Values from experiment

Researchers measured CaSiO3(H2O) (at 589 nm, tobermorite, least principal value) and found that its refractive index is 1.57.
Researchers measured Al4(OH)8Si4O10 (Cc, at 589 nm, kaolinite, least principal value) and found that its refractive index is 1.561.